Experimental results

When SiO2 (amorphous, at 9.993e+07 nm, fused silica, microwave, at 3 GHz) is measured, the refractive index is 1.944. Researchers measured KBF4 (at 589 nm, avogadrite, least principal value) and found that its refractive index is 1.3239. Researchers measured Ni (at 520 nm, 298 K) and found that its refractive index is 1.71. Researchers measured SiO2 (at 589 nm, melanophlogite (cubic)) and found that its refractive index is 1.425. When (NH4)3(ClO4)(CrO4) (at 589 nm, least principal value) is measured, the refractive index is 1.642. Researchers measured Tl2Pu(NO3)6 (at 589 nm, greatest principal value) and found that its refractive index is 1.735. Researchers measured Cu2(OH)AsO4 (P212121, at 589 nm, olivenite, least principal value) and found that its refractive index is 1.772. Researchers measured SiO2 (P41212, at 589 nm, low (α) cristobalite, mean over directions) and found that its refractive index is 1.48. Researchers measured Mg(UO2)2(PO4)2(H2O)10 (at 589 nm, saléeite, along c) and found that its refractive index is 1.559. Researchers measured ZnSO4 (at 589 nm, middle principal value) and found that its refractive index is 1.669. Researchers measured B (film, at 2000 nm) and found that its refractive index is 3.2. When Mg2SiO4 (at 589 nm, forsterite, single value for birefringent crystal) is measured, the refractive index is 1.67.